Measured properties

By experiment, one obtains for MgO (ceramic, 1500 K) a linear thermal expansion coefficient of 16.2 10⁻⁶/K. Measurements on B4C yield a linear thermal expansion coefficient of 4.43 10⁻⁶/K. By experiment, one obtains for Se (P3121, trigonal (metallic form), 273 to 293 K) a linear thermal expansion coefficient of 49.27 10⁻⁶/K. By experiment, one obtains for Mn3Ag0.2Ni0.8N (Pm-3m, polycrystal, antiperovskite, 240 to 280 K) a linear thermal expansion coefficient of -26 10⁻⁶/K. Measurements on Cr0.964Si0.036 (98Cr-2Si by weight, well-annealed, provisional values, 1000 K) yield a linear thermal expansion coefficient of 12.1 10⁻⁶/K. By experiment, one obtains for ZnS (polycrystal, CVD material) a linear thermal expansion coefficient of 7.4 10⁻⁶/K. Measurements on Al2O3 (ceramic, alumina) yield a linear thermal expansion coefficient of 6.9 10⁻⁶/K. Measurements on Pt0.826Rh0.174 (10 wt% Rh, 293 to 873 K) yield a linear thermal expansion coefficient of 9 10⁻⁶/K. By experiment, one obtains for Al2O3 (ceramic, 99.5% pure, under 1% porosity, 298 to 1273 K) a linear thermal expansion coefficient of 8.4 10⁻⁶/K. Measurements on LiF (at 273 or 293 K) yield a linear thermal expansion coefficient of 34 10⁻⁶/K. By experiment, one obtains for NaBrO3 (558.3 K) a linear thermal expansion coefficient of 47.24 10⁻⁶/K. By experiment, one obtains for MgCO3 (R-3c, calcite type, mean, one-third of volume expansion) a linear thermal expansion coefficient of 11 10⁻⁶/K. Measurements on Al2O3 (ruby, Cr-doped (ruby), 293 to 323 K) yield a linear thermal expansion coefficient of 5.8 10⁻⁶/K. Measurements on In (along a, 100 K) yield a linear thermal expansion coefficient of 28.4 10⁻⁶/K. Measurements on Zn0.5AlSi2O6 (high-quartz type, along c, 293 to 1073 K) yield a linear thermal expansion coefficient of -6 10⁻⁶/K. Measurements on Be (P63/mmc, hcp, 293 to 973 K) yield a linear thermal expansion coefficient of 17.8 10⁻⁶/K.